The band gap of UIrGa is 0 eV, as it is metallic. What is the band gap of UNi2? It has none, as it is a metal.